Reported measurements

Zn | measured | Poisson's ratio 0.235
InAs | measured | Poisson's ratio 0.3
Mo (polycrystal, arc-cast) | measured | Poisson's ratio 0.31
Si3N4 (ceramic) | measured | Poisson's ratio 0.235
MgAl2O4 (polycrystal, cubic, polycrystal average from single-crystal data, 293 K) | measured | Poisson's ratio 0.268
Si3N4 (film) | measured | Poisson's ratio 0.23
ZrO2 (ceramic, density 6030 kg/m3) | measured | Poisson's ratio 0.31
Li | measured | Poisson's ratio 0.36